## BaSO4 (barite, along b, 298 K)
Measured results
thermal conductivity: 1.57 W/(m K)

## K8Al8Sn38 (clathrate-I, 298 K)
Measured results
thermal conductivity: 1.2 W/(m K)

## Ni (99.9% pure, 573 K)
Measured results
thermal conductivity: 64 W/(m K)

## Tm (293 K)
Measured results
thermal conductivity: 16.9 W/(m K)

## Nb (polycrystal, bcc, reactor grade, unalloyed)
Measured results
thermal conductivity: 52.3 W/(m K)

## KAlSi3O8 (polycrystal, microcline, mineral aggregate, average over orientations, 298 K)
Measured results
thermal conductivity: 2.49 W/(m K)

## NiO (298 K)
Measured results
thermal conductivity: 45 W/(m K)

## Bi (298 K)
Measured results
thermal conductivity: 7.97 W/(m K)

## B (298 K)
Measured results
thermal conductivity: 30 W/(m K)

## Au (Fm-3m, fcc)
Measured results
thermal conductivity: 301 W/(m K)

## MgO (ceramic, 373 K)
Measured results
thermal conductivity: 35.3 W/(m K)

## K (331 K)
Measured results
thermal conductivity: 90.8 W/(m K)

## SiO2 (amorphous, vitreous, 100 K)
Measured results
thermal conductivity: 0.674 W/(m K)

## Al2O3 (ceramic, 99% purity, average of commercial products, 298 K)
Measured results
thermal conductivity: 25 W/(m K)

## NbN0.75 (1273 K)
Measured results
thermal conductivity: 10.6 W/(m K)

## AgGaSe2 (I-42d, chalcopyrite)
Measured results
thermal conductivity: 1 W/(m K)

## Be2C (ceramic, pressed and sintered, in argon, density 2.2 g/cm3, 900 K)
Measured results
thermal conductivity: 18 W/(m K)

## Ag9GaS6 (argyrodite, lattice part, approximate, nearly constant over the measured temperature range)
Measured results
thermal conductivity: 0.25 W/(m K)

## Ni (99.9% pure, 173 K)
Measured results
thermal conductivity: 104 W/(m K)

## Al2O3 (ruby, Cr-doped laser crystal, 0.05 wt%)
Measured results
thermal conductivity: 35 W/(m K)

## Si (intrinsic, pure)
Measured results
thermal conductivity: 157 W/(m K)

## Mo (298 K)
Measured results
thermal conductivity: 144 W/(m K)

## AgCl (rocksalt, 295 K)
Measured results
thermal conductivity: 1.12 W/(m K)

## Ga2O3 (β, EFG-grown, along [010])
Measured results
thermal conductivity: 29.21 W/(m K)

## C (graphite, pyrolytic, in the basal plane, 1200 K)
Measured results
thermal conductivity: 448 W/(m K)

## Al (Fm-3m, fcc, 373 K)
Measured results
thermal conductivity: 240 W/(m K)

## TiC (Fm-3m, NaCl type)
Measured results
thermal conductivity: 24.3 W/(m K)

## ThO2 (unirradiated, 366 K)
Measured results
thermal conductivity: 12.6 W/(m K)

## ThO2 (sample density 9110 kg/m3, not fully dense, 600 K)
Measured results
thermal conductivity: 6.6 W/(m K)

## CaF2 (Fm-3m, 500 K)
Measured results
thermal conductivity: 5.5 W/(m K)

## B4C (ceramic, pressed and sintered, density 2.32-2.5 g/cm3, 300 K)
Measured results
thermal conductivity: 28 W/(m K)

## Tl (pure, 373 K)
Measured results
thermal conductivity: 41.8 W/(m K)